The energy gap is 0 eV for Nb2Be17, 2.58 eV for Tl3NbS4, 0 eV for CoNb3S6 and 0 eV for NbRu3.